Laboratory data

[measured] Ag3CuS2 (I41/amd, jalpaite, tetragonal I4_1/amd): unit cell = c = 11.788 Å
[measured] Cu6TlSe4 (sabatierite): unit cell = a = 3.986 Å, b = 5.624 Å, c = 9.778 Å
[measured] Fe (β, bcc, high-temperature phase): unit cell = a = 2.906 Å
[measured] Pr2O3 (P-3m1, D5_2 type): unit cell = a = 3.86 Å, c = 6.01 Å
[measured] Sr1.5La0.5MnO4 (I4/mmm, powder, K2NiF4 type, 160 K): unit cell = a = 3.853 Å, c = 12.39 Å
[measured] Eu3Ga5O12 (Ia-3d, garnet): unit cell = a = 12.407 Å
[measured] Na0.3CoO2(H2O)1.3 (P63/mmc): unit cell = a = 2.823 Å, c = 19.621 Å
[measured] Na2CsC60 (fcc, sample No. 2, nominal composition): unit cell = a = 14.176 Å
[measured] Mo2C (P63/mmc, hexagonal close-packed L'3): unit cell = a = 3.01 Å
[measured] CuAlO2 (P63/mmc, delafossite, 2H): unit cell = a = 2.863 Å, c = 11.314 Å
[measured] Ag2Hg0.4S0.6I1.6 (body-centered cubic): unit cell = a = 4.96 Å
[measured] La2(SO4)3 (orthorhombic): unit cell = a = 9.86 Å, b = 9.81 Å, c = 17.4 Å
[measured] Gd10Cl18C4: unit cell = a = 9.182 Å, b = 16.12 Å, c = 12.886 Å
[measured] (NH4)NiGa1.84In0.16(PO4)3(H2O)2 (monoclinic): unit cell = a = 13.248 Å, b = 10.247 Å, c = 8.903 Å
[measured] Tl1.1Ca0.9Ba2Cu2.1O7.1 (Tl1122, primitive tetragonal): unit cell = a = 3.85 Å, c = 12.728 Å
[measured] FeCr2O4 (Fd-3m, chromite, spinel, natural chromite at 0% Al2O3): unit cell = a = 8.36 Å
[measured] Ta2O5 (β, orthorhombic): unit cell = a = 6.19 Å
[measured] AgI (P63mc, iodargyrite, zincite type, 298 K): unit cell = a = 4.596 Å, c = 7.5 Å
[measured] FeTi: unit cell = a = 2.976 Å
[measured] Cu2ZnSnSe4 (tetragonal): unit cell = a = 5.681 Å
[measured] CsCl (Pm-3m, CsCl type): unit cell = a = 4.115 Å
[measured] Li0.12Na0.88TaO3 (ceramic, orthorhombic Pbnm, initial ceramic): unit cell = a = 5.483 Å, b = 5.488 Å, c = 7.748 Å
[measured] Mn2(PO4)(OH) (triploidite): unit cell = a = 12.366 Å, b = 13.276 Å, c = 9.943 Å
[measured] Ir2SnSe5 (powder, monoclinic): unit cell = a = 7.658 Å, b = 7.51 Å, c = 12.497 Å